## Ag
Measured results
shear modulus: 28.7 GPa

## Cu (isotropic)
Measured results
shear modulus: 47.7 GPa

## Si (isotropic average)
Measured results
shear modulus: 66.5 GPa

## Pb
Measured results
shear modulus: 4.8 GPa

## Zn (hexagonal, along 41.8 deg from c)
Measured results
shear modulus: 27.24 GPa

## Cs
Measured results
shear modulus: 0.647 GPa

## MgSiO3 (orthopyroxene, 298 K)
Measured results
shear modulus: 79.3 GPa

## Zr (hcp)
Measured results
shear modulus: 36.4 GPa

## Be (298 K)
Measured results
shear modulus: 145 GPa

## CaF2
Measured results
shear modulus: 42.7 GPa

## Zr (α, hcp)
Measured results
shear modulus: 36.4 GPa

## Al2O3 (polycrystal, trigonal, polycrystal average from single-crystal data, 293 K)
Measured results
shear modulus: 163 GPa

## Pt
Measured results
shear modulus: 57 GPa

## Cu
Measured results
shear modulus: 48.3 GPa

## ZnO (P63mc, wurtzite, average computed from measured stiffnesses)
Measured results
shear modulus: 43 GPa

## Nd3Ga5O12 (Ia-3d, garnet, cubic, Hill average of single-crystal constants, 293 K)
Measured results
shear modulus: 83.54 GPa